composition	unit cell (experimental)
Na2SO4 (thenardite)	a = 9.82 Å, b = 12.3 Å, c = 5.86 Å
CsCdDySe3 (153 K)	a = 4.24 Å, b = 15.83 Å, c = 11.08 Å
Ni12P5 (powder, LT, Ni12P5 type)	a = 8.65 Å
NaSb(OH)6	a = 8.03 Å, c = 7.9 Å
Sb2MnO4	a = 8.7 Å, c = 5.99 Å
H2O (ice V, quenched, at atmospheric pressure, 100 K)	a = 9.22 Å, b = 7.54 Å, c = 10.35 Å
TaH0.08 (body-centred cubic)	a = 3.32 Å
UFeS3	c = 8.72 Å
U3Si2 (tetragonal)	a = 7.33 Å, c = 3.9 Å
Pb3(OH)2(CO3)2 (hydrocerussite, rhombohedral)	a = 5.24 Å, c = 23.65 Å
TlBa2CuO5 (Tl1201, oxygen-deficient)	a = 3.82 Å
Cr2N (hexagonal close-packed, N superlattice, Cr-rich end of homogeneity range)	a = 4.76 Å, c = 4.44 Å
CeRh3C (Pm-3m, perovskite (C-filled Cu3Au type))	a = 4.12 Å
Pb(Zr0.3478Ti0.3922Ni0.052Zn0.0347Nb0.1733)O3 (ceramic, tetragonal perovskite, 1.66 um grains, 95% dense, 298 K)	a = 4.06 Å, c = 4.11 Å
Co (P63/mmc, polycrystal, hcp, foil, fitted with hcp model)	a = 2.5 Å
Li0.01Ni0.48Mn1.52O4 (P4132, ordered spinel, almost fully delithiated, Li site occupancy 0.010)	a = 7.99 Å
AsI3 (R-3, D0_5, trigonal)	a = 7.21 Å, c = 21.45 Å
LaNiO3 (approximate, pseudocubic cell)	a = 3.84 Å
La3Rh4Sn13 (La3Rh4Sn13 type)	a = 9.74 Å
Kr (Fm-3m, fcc)	a = 5.71 Å
YBa2Cu3O7 (orthorhombic oxygen-deficient perovskite)	a = 3.82 Å, b = 3.89 Å, c = 11.68 Å
MgCa4Al4(PO4)6(OH)4(H2O)12 (montgomeryite, monoclinic)	b = 24.1 Å
Ba3Sn0.87Bi2.13Se8 (orthorhombic)	a = 13.12 Å, b = 4.4 Å, c = 29.89 Å
Ca6Al2(SO4)3(OH)12(H2O)25 (P-31c, ettringite)	a = 11.1 Å